Experimental results

Ag (298 K) by measurement -> heat capacity 25.21 J/(mol K)
ZrBr4 (Pa-3, cubic, 298 K) by measurement -> heat capacity 124.8 J/(mol K)
CsAl(SO4)2(H2O)12 (293 K) by measurement -> heat capacity 619 J/(mol K)
Sn (I41/amd, β (body-centered tetragonal), 295 K) by measurement -> heat capacity 26.5 J/(mol K)